Reported measurements

CoRb(PO3)3 (orthorhombic) by measurement -> unit cell a = 5.17 Å, b = 11.966 Å, c = 13.031 Å
Fe4N (γ') by measurement -> unit cell a = 3.79 Å
Ni50.4Mn27.9Ga21.7 (10M martensite) by measurement -> unit cell a = 5.97 Å, c = 5.57 Å
Ni3Sn2 (hexagonal) by measurement -> unit cell a = 4.146 Å, c = 5.253 Å
VO0.99 (Fm-3m, NaCl type) by measurement -> unit cell a = 4.068 Å
BaI2 (orthorhombic) by measurement -> unit cell a = 10.587 Å, b = 8.88 Å, c = 5.279 Å
NaTbF4 (P-6, hexagonal, low-temperature) by measurement -> unit cell a = 6.008 Å, c = 3.58 Å
USb2 (P4/nmm) by measurement -> unit cell a = 4.283 Å, c = 8.758 Å
GeSe2 (GeSe2(h), GeS2(h) type) by measurement -> unit cell a = 7.016 Å
DyCo3B2 (P6/mmm, 298 K) by measurement -> unit cell c = 3.021 Å
Re3I9 by measurement -> unit cell a = 9.234 Å, b = 11.309 Å, c = 8.799 Å
VZn2O4 (Fd-3m, inverse spinel) by measurement -> unit cell a = 8.38 Å
KNbO3 (Pm-3m, cubic perovskite, 698 K) by measurement -> unit cell a = 4.021 Å
Ca0.5Ce0.5ZrTi1.5Fe0.5O7 (zirconolite) by measurement -> unit cell a = 12.57 Å, b = 7.26 Å, c = 11.39 Å
PH3 (138 K) by measurement -> unit cell a = 6.31 Å
TiAs2 (TiAs2 type) by measurement -> unit cell c = 3.5 Å
CaSiO3 (pseudowollastonite, pseudo-hexagonal cell) by measurement -> unit cell a = 6.82 Å, c = 19.65 Å
Gd1.14Fe4B4 (P42/n, full superstructure period, 298 K) by measurement -> unit cell c = 113.73 Å
TaP2 (NbAs2 type) by measurement -> unit cell a = 8.861 Å, b = 3.268 Å, c = 7.488 Å
Nd (α, hP4, 298 K) by measurement -> unit cell a = 3.658 Å, c = 11.797 Å
Pd13In5.25Sb3.75 (τ2, monoclinic) by measurement -> unit cell a = 15.189 Å, b = 8.799 Å, c = 13.602 Å
Fe (Im-3m, δ (bcc), high-temperature phase) by measurement -> unit cell a = 2.94 Å
W5Si3 (I4/mcm, tetragonal) by measurement -> unit cell a = 9.654 Å, c = 4.969 Å
Ag2Cu6Pb25Bi26S68 (neyite) by measurement -> unit cell a = 37.53 Å, b = 4.07 Å, c = 43.7 Å